The band gap of Tl4SiSe4 (1.7 eV) is narrower than that of Cu2SrSiS4 (3.04 eV).

The band gap of Si is 1.12 eV.

Zr5Si3 is a metal, with no band gap.